Experimental results

[experimental] Nd0.5Sr0.5MnO3 (charge-ordered insulating low-temperature state; ferromagnetic metal at higher temperature): magnetic order = antiferromagnetic